Measured properties

Q: What band gap has been measured for Cu2S (bulk)?
A: 1.1 eV.